Measured properties

As measured, FeCO3 (at 589 nm, along c) is found to have a refractive index of 1.633. As measured, Na2HPO4(H2O)7 (at 589 nm, monoclinic, least principal value) is found to have a refractive index of 1.4411. As measured, Li2B4O7 (I41cd, at 589 nm, diomignite, synthetic, along c) is found to have a refractive index of 1.56. As measured, BaAl2O4(H2O)7 (at 589 nm, greatest principal value) is found to have a refractive index of 1.556. ZnS (transparent range) was studied experimentally, and its refractive index equals 2.29. LiAlSi2O6 (at 589 nm, spodumene, natural gem, greatest principal value) was studied experimentally, and its refractive index equals 1.676. As measured, Al2O3 (ruby, red light, 0.05 wt% Cr2O3 doped, along c) is found to have a refractive index of 1.756. As measured, CsAl(SO4)2(H2O)12 (at 589 nm, cubic) is found to have a refractive index of 1.4587. Pb3CuCl2O2(OH)2 (at 589 nm, chloroxiphite, middle principal value) was studied experimentally, and its refractive index equals 2.24. As measured, CaMnMg2(H2O)8Fe2(OH)2(PO4)4 (P2/c, at 589 nm, jahnsite, middle principal value) is found to have a refractive index of 1.658. As measured, FeO (at 589 nm, wüstite, unsubstituted; lower with Ca substitution) is found to have a refractive index of 2.32. As2Se3 (amorphous, at 1060 nm, glass) was studied experimentally, and its refractive index equals 2.8. As measured, Mn13SbSi2O24 (at 589 nm, langbanite, in the basal plane) is found to have a refractive index of 2.36. AgCl (at 600 nm, 297.05 K) was studied experimentally, and its refractive index equals 2.0638. As measured, ZnSe (at 10000 nm) is found to have a refractive index of 2.412. HgS (at 1600 nm, α, along c, 298 K) was studied experimentally, and its refractive index equals 2.9344. As measured, CaF2 (Eu-doped scintillator) is found to have a refractive index of 1.43. As measured, KOH (at 589 nm, least principal value) is found to have a refractive index of 1.486. Al2O3 (rhombohedral, 293 K) was studied experimentally, and its refractive index equals 1.75. BaHPO4 (orthorhombic) was studied experimentally, and its refractive index equals 1.635. LiNbO3 (at 576 nm, trigonal, in the basal plane) was studied experimentally, and its refractive index equals 2.3037. RbClO4 (at 656 nm, orthorhombic, least principal value) was studied experimentally, and its refractive index equals 1.4674. As measured, Al2SiO4F2 (at 589 nm, topaz, natural topaz from greisen, middle principal value) is found to have a refractive index of 1.611. AlAsO4(H2O)2 (Pbca, at 589 nm, mansfieldite, second sample, biaxial positive, greatest principal value) was studied experimentally, and its refractive index equals 1.642.